Measured properties

composition & method & cohesive energy [kJ/mol] \\
\hline
Au (enthalpy of atomization) & experiment & 369 \\
Al (standard enthalpy of atomization at 298 K, 298 K) & experiment & 314 \\
Sm (sublimation enthalpy) & experiment & 205 \\
Ge (standard atomisation enthalpy at 298 K, 298 K) & experiment & 375 \\
Cs (atomisation enthalpy) & experiment & 79 \\
Ru (enthalpy of formation of monatomic gas) & experiment & 640 \\
La (hexagonal, heat of sublimation, 298 K) & experiment & 431 \\
Kr (solid, sublimation enthalpy) & experiment & 11 \\
Er (enthalpy of sublimation at 298 K, 298 K) & experiment & 316 \\
Ti (sublimation enthalpy to atoms) & experiment & 473 \\
In (sublimation enthalpy) & experiment & 243 \\
Na (enthalpy of atomisation at 298 K, from standard state, 298 K) & experiment & 108 \\
Po (heat of atomisation) & experiment & 145 \\
Co & experiment & 426 \\
Mg (atomisation enthalpy at 298.15 K, 298 K) & experiment & 148 \\
Pb (heat of sublimation) & experiment & 195 \\
Pt (sublimation enthalpy to monatomic gas at 298 K, 298 K) & experiment & 565 \\
Cd (sublimation enthalpy to atoms) & experiment & 112 \\
Zr (atomization enthalpy at 298 K, not 0 K, 298 K) & experiment & 610 \\
Fe(OH)2 (standard enthalpy of atomisation at 298 K, 298 K) & experiment & 1920 \\
Sn (enthalpy of atomization at 298 K, 298 K) & experiment & 301 \\
K (enthalpy of atomization) & experiment & 90 \\
Gd (enthalpy of sublimation at 298 K, 298 K) & experiment & 398 \\
Ba (standard enthalpy of atomisation) & experiment & 179 \\